Tl2S5 exhibits a band gap of 1.5 eV.

Tl4GeS4 is a semiconductor. Its band gap is approximately 2.1 eV.